Reported measurements

composition	Young's modulus (measured) [GPa]
In (tetragonal)	11
Cu (annealed, 73 K)	137
MoS2 (monolayer, 2D material, in the basal plane)	270
TiN (Fm-3m, film, NaCl type, vacuum-arc coating, 0.5 kV pulsed bias, compressively stressed)	396
Ta	175
Y3Al5O12 (ceramic)	284
Si0.8Ge0.2 (polycrystal, n-type, spark plasma sintered)	141
Mg	44
SiO2 (amorphous, fused silica, opaque fused silica containing small gas bubbles)	71
Pt (polycrystal, medium wire)	167
Al (unalloyed construction-grade aluminium)	70
Zn	92
Nb (bcc, 773 K)	90
Pb (approximate rounded value)	16
Ti (polycrystal, wrought commercial purity grade II, fully dense)	103
Zn (polycrystal, hcp)	97
Cr3C2 (film, approximate value)	400
Al (polycrystal, commercial-purity A5 aluminium, 293 K)	68
Mo (hard-drawn)	300
Al (along [111])	77
FeAl (ordered body centered cubic)	260
WTe2 (monolayer)	149
SiO2 (quartz)	124
ZrO2 (ceramic, sintered)	150